Cu2HgSnSe4 (tetragonal) | measured | unit cell c = 11.413 Å
FeMo (σ, tetragonal) | measured | unit cell a = 9.188 Å, c = 4.812 Å
Eu3Ga2 | measured | unit cell a = 8.68 Å, b = 8.491 Å, c = 8.658 Å
Cr3Se4 (monoclinic) | measured | unit cell a = 6.32 Å, b = 3.62 Å, c = 11.77 Å
CsH2PO4 (monoclinic, paraelectric, non-primitive B2_1/m setting, doubled cell, 298 K) | measured | unit cell a = 4.872 Å, b = 6.369 Å, c = 15.05 Å
Pd (cubic, 300 K) | measured | unit cell a = 3.881 Å
Cu0.48Cd0.52Ga0.48Se1.48 (cubic, homogeneity limit at 600 C, annealed) | measured | unit cell a = 5.75 Å
CoCl2(H2O)2 | measured | unit cell c = 3.581 Å
V3Rh (cubic) | measured | unit cell a = 4.767 Å
LiPF6 (rhombohedral, hexagonal axes) | measured | unit cell a = 4.932 Å, c = 12.65 Å
AgSbS2 (miargyrite) | measured | unit cell a = 13.22 Å, b = 4.411 Å, c = 12.862 Å
Fe4Be3(SiO4)3S (danalite, 306 K) | measured | unit cell a = 8.233 Å
PbSnS3 (orthorhombic) | measured | unit cell b = 14.079 Å
H2O (ice XI) | measured | unit cell a = 4.465 Å, b = 7.858 Å, c = 7.292 Å
Sr2ScNiPO3 (P4/nmm, polycrystal) | measured | unit cell a = 4.027 Å, c = 15.31 Å
Rb2CuBr3 | measured | unit cell a = 13.33 Å, b = 4.46 Å
W3CoB3 | measured | unit cell a = 3.173 Å, b = 8.422 Å, c = 10.728 Å
Tb0.359Y0.641 (300 K) | measured | unit cell a = 3.637 Å
Eu1.91Ce0.09Cu0.99Ni0.01O4 (I4/mmm, polycrystal, T', annealed in Ar, oxygen content nominal) | measured | unit cell a = 3.904 Å, c = 11.875 Å
NaAlSi3O8 (high albite, synthetic, crystallized from glass at 925 C) | measured | unit cell a = 8.16 Å, b = 12.87 Å, c = 7.106 Å
Y2Co14B (P42/mnm, tetragonal, 298 K) | measured | unit cell c = 11.711 Å
Be0.10Mg0.34Zn0.56O (P63mc, film, wurtzite) | measured | unit cell c = 5.02 Å
Cu2OSeO3 (P213, approximate) | measured | unit cell a = 8.9 Å
BC3 (cubic, diamond-like, synthesised at 25 GPa and 1100 K; uncertainty 0.165 A) | measured | unit cell a = 3.619 Å
Ni2FeBO5 (ludwigite type) | measured | unit cell a = 9.2 Å, b = 12.21 Å, c = 3.006 Å
C76 (film, fcc fullerite) | measured | unit cell a = 15.3 Å
Pb2P2O7 | measured | unit cell a = 6.914 Å, b = 6.966 Å, c = 12.751 Å
LaPO4 (monoclinic) | measured | unit cell b = 7.064 Å, c = 6.493 Å
SnNbS3 (orthorhombic) | measured | unit cell a = 22.851 Å
Cr3Ru (Pm-3n, Cr3Si type, cast) | measured | unit cell a = 4.683 Å
Nb0.6Tc0.4 (Im-3m, bcc) | measured | unit cell a = 3.192 Å
Fe5Si3 (P63/mcm, hexagonal P6_3/mcm, zero-pressure value of quadratic fit to compression data, 298 K) | measured | unit cell a = 6.76 Å, c = 4.736 Å